Experimental results

## SrTiO3 (film, thin film by MOCVD, Ru electrodes)
Experimental results
static permittivity: 100

## BaCO3 (witherite, at about 100 MHz, along c)
Experimental results
static permittivity: 6.42

## CsH3(SeO3)2 (component 22, at 100 kHz, 273 K)
Experimental results
static permittivity: 63

## Cu2O (cuprite, 298 K)
Experimental results
static permittivity: 7.6

## BaTiO3 (tetragonal, from polariton slope extrapolated to zero frequency, along c, 298 K)
Experimental results
static permittivity: 38

## PbMg0.2233Nb0.4467Ti0.33O3 (poled, free (constant stress), along poling axis, along c)
Experimental results
static permittivity: 8200

## NdPO4 (ceramic, microwave frequency)
Experimental results
static permittivity: 10.3

## C (diamond, at 1 MHz)
Experimental results
static permittivity: 5.7

## Pb0.965La0.025Ti0.965Mn0.01O2.9525 (ceramic, tetragonal perovskite, isotropic, unpoled ceramic)
Experimental results
static permittivity: 210

## Al2O3 (R-3c, ceramic, α, at 1 MHz, 99.9% pure, grain size 15-45 um, 298 K)
Experimental results
static permittivity: 10.1

## YTiTaO6 (ceramic, microwave frequency)
Experimental results
static permittivity: 22.1

## Ca(Al0.5Ta0.5)O3 (ceramic, perovskite, microwave frequency)
Experimental results
static permittivity: 20

## TiO2 (ceramic, at 1 MHz, 358 K)
Experimental results
static permittivity: 93.6

## HfS2 (P-3m1, CdI2 type, from oscillator fit to reflectance, in the basal plane, 298 K)
Experimental results
static permittivity: 20.5

## Li2Mg3TiO6 (Fm-3m, ceramic, rock salt, at microwave frequency)
Experimental results
static permittivity: 15.2

## Ba6Ta2O11 (face-centered cubic)
Experimental results
static permittivity: 13.18

## CdTe
Experimental results
static permittivity: 9.6

## SrTiO3 (low-temperature value, approaching 0 K)
Experimental results
static permittivity: 20000

## FeCO3 (siderite, long-wave electrical value, in the basal plane)
Experimental results
static permittivity: 7.9

## PbZr0.53Ti0.47O3 (ceramic, doped with 1 mol% Nb2O5)
Experimental results
static permittivity: 800

## BaTi0.85Mn0.15O3 (ceramic, microwave frequency)
Experimental results
static permittivity: 60

## Al2O3 (ceramic, 99.5% pure alumina, at 1 MHz, 298 K)
Experimental results
static permittivity: 9.7

## LiTaO3 (unclamped, along c)
Experimental results
static permittivity: 43.4

## MgO (ceramic, at 1 MHz, 298 K)
Experimental results
static permittivity: 8.2

## CdSe (P63mc, wurtzite, directional average)
Experimental results
static permittivity: 9.63

## KCl
Experimental results
static permittivity: 4.49

## Ba3LaNb3O12 (ceramic, at microwave frequencies)
Experimental results
static permittivity: 43.5

## TlCl (table mostly at 300 K)
Experimental results
static permittivity: 31.9

## CaCu3Ti4O12 (ceramic, bulk (grain) response, grain boundary contribution separated, approximate, 100 K)
Experimental results
static permittivity: 110

## Ba2Sr2Sm2Ti7Ta3O28.5 (ceramic, at microwave frequency)
Experimental results
static permittivity: 111

## NH4H2PO4 (tetragonal, along c, 298 K)
Experimental results
static permittivity: 15.5

## PbTe (from infrared, 298 K)
Experimental results
static permittivity: 450